Laboratory data

According to lab measurements, ZnO (P63mc, wurtzite, minimum gap) has a band gap of 3.6 eV.

According to lab measurements, Ga0.56In0.44P (film, direct, vapour-phase epitaxy, 300 K) has a band gap of 1.9 eV.